Experimental results

In the laboratory, Sb (mean over the range, 273 to 373 K) shows a heat capacity of 25.5 J/(mol K). According to lab measurements, Se (grey) has a heat capacity of 25 J/(mol K). According to lab measurements, Ag (mean over 0 to 100 C, 273 to 373 K) has a heat capacity of 25.2 J/(mol K). In the laboratory, CaHPO4 (298 K) shows a heat capacity of 110 J/(mol K).